{"formula": "Cr3Ge (Pm-3n, A15)", "source": "measured", "unit cell": "a = 4.632 Å"}
{"formula": "RhTe2 (Pa-3, pyrite type, low-temperature form, prepared at 900 C)", "source": "measured", "unit cell": "a = 6.441 Å"}
{"formula": "HgAl2Se4", "source": "measured", "unit cell": "c = 10.72 Å"}
{"formula": "MgSc (Pm-3m, CsCl type, 298 K)", "source": "measured", "unit cell": "a = 3.597 Å"}
{"formula": "CuCr2Te3I", "source": "measured", "unit cell": "a = 11.125 Å"}
{"formula": "W2N (Pm-3m, Fe4N type)", "source": "measured", "unit cell": "a = 4.12 Å"}
{"formula": "BaMo6S8 (triclinic low-temperature, 173 K)", "source": "measured", "unit cell": "a = 6.59 Å, b = 6.65 Å, c = 6.69 Å"}
{"formula": "NaSH (Fm-3m, NaCl type, 423 K)", "source": "measured", "unit cell": "a = 6.06 Å"}
{"formula": "CdHo (Pm-3m, CsCl type, 298 K)", "source": "measured", "unit cell": "a = 3.701 Å"}
{"formula": "La2CuO4 (powder, Abma setting, annealed 500 C in 600 psi O2, La2CuO4.00)", "source": "measured", "unit cell": "a = 5.358 Å, b = 5.4 Å, c = 13.16 Å"}
{"formula": "CaCuP2O7 (form I, alpha-Ca2P2O7 type)", "source": "measured", "unit cell": "a = 5.21 Å, b = 8.057 Å, c = 12.344 Å"}
{"formula": "TiO2 (I41/amd, film, anatase, doped with 0.75 at.% Sm (nominal), sprayed on glass)", "source": "measured", "unit cell": "a = 3.796 Å, c = 9.539 Å"}
{"formula": "Bi5Cu3S9", "source": "measured", "unit cell": "a = 13.207 Å, b = 3.993 Å, c = 14.812 Å"}
{"formula": "Mo30Cr3Si67 (I4/mmm, C11b)", "source": "measured", "unit cell": "a = 3.191 Å, c = 7.816 Å"}
{"formula": "SiC (51R)", "source": "measured", "unit cell": "a = 3.073 Å, c = 128.18 Å"}
{"formula": "PdS2 (orthorhombic)", "source": "measured", "unit cell": "a = 5.46 Å, b = 5.54 Å, c = 7.53 Å"}
{"formula": "Ca2B2O5 (P2_1/a setting)", "source": "measured", "unit cell": "a = 11.497 Å, b = 5.157 Å, c = 7.2 Å"}
{"formula": "Ti4Co2O (Fd-3m, E9_3)", "source": "measured", "unit cell": "a = 11.3 Å"}
{"formula": "Zn0.685Mn0.315Se (F-43m, zincblende, quenched from 700 C)", "source": "measured", "unit cell": "a = 5.737 Å"}
{"formula": "Mo31Cr18Co51 (R-3, R)", "source": "measured", "unit cell": "a = 10.903 Å, c = 19.342 Å"}
{"formula": "BaNiF4", "source": "measured", "unit cell": "a = 5.799 Å, b = 14.458 Å, c = 4.153 Å"}
{"formula": "Al2SiO5 (kyanite, 298 K)", "source": "measured", "unit cell": "a = 7.119 Å"}
{"formula": "Ag0.77Sm3SiS7 (hexagonal)", "source": "measured", "unit cell": "a = 10.1 Å, c = 5.664 Å"}
{"formula": "Mg2Gd (Fd-3m, Cu2Mg type)", "source": "measured", "unit cell": "a = 8.576 Å"}